Experimental results

Experiments find that GeO2 (amorphous, d line) has a Abbe number of 42.

Experiment gives KBr (Fm-3m, rocksalt) a Abbe number of 33.6.

Experiment gives SiO2 (amorphous, vitreous silica, fused rock crystal) a Abbe number of 67.6.

Experiments find that Ba(PO3)2 (amorphous, glass, e-line Abbe number) has a Abbe number of 64.

Experiments find that BaF2 has a Abbe number of 82.

Experiment gives NaAl(SO4)2(H2O)12 (soda alum) a Abbe number of 57.8.

Experiment gives KCl (sylvite) a Abbe number of 44.

Experiment gives Al2O3 (in the basal plane) a Abbe number of 75.3.

Experiments find that NaF has a Abbe number of 85.3.

Experiment gives NaAl(SO4)2(H2O)12 (alum) a Abbe number of 57.8.

Experiments find that SrF2 has a Abbe number of 92.

Experiment gives SiO2 (amorphous, fused silica) a Abbe number of 67.7.

Experiment gives SiO2 (amorphous, Type I, electrically fused quartz) a Abbe number of 67.56.

Experiment gives MgF2 (tetragonal, in the basal plane) a Abbe number of 108.

Experiment gives BeF2 (amorphous, glass) a Abbe number of 107.

Experiment gives ZnS (infrared Abbe number for 8-12 micron band) a Abbe number of 23.

Experiment gives NaCl (rock salt, d line (F, C), 293 K) a Abbe number of 43.2.

Experiment gives SiO2 (amorphous, vitreous silica) a Abbe number of 67.8.

Experiments find that LiF has a Abbe number of 99.2.

Experiment gives LiF a Abbe number of 99.3.

Experiments find that MgO (polycrystal) has a Abbe number of 53.4.

Experiments find that ZnSe (infrared, 8-12 um: (n10-1)/(n8-n12)) has a Abbe number of 59.

Experiments find that ZnSe (infrared, from indices at 8, 10 and 12 um) has a Abbe number of 57.9.

Experiments find that CaCO3 (R-3c, calcite, along c) has a Abbe number of 79.7.

Experiment gives CaF2 (Fm-3m, fluorite) a Abbe number of 95.1.

Experiment gives NaCl (natural crystal, 293 K) a Abbe number of 42.8.

Experiments find that Sr(PO3)2 (amorphous, glass, e-line Abbe number) has a Abbe number of 66.

Experiments find that ZnSe (infrared Abbe number, 8-12 um band) has a Abbe number of 58.